According to lab measurements, ThO2 (ceramic, 1773 K) has a thermal conductivity of 2.4 W/(m K).
According to lab measurements, SiO2 (crystalline silica, polymorph not named, in the basal plane, 298 K) has a thermal conductivity of 6.2 W/(m K).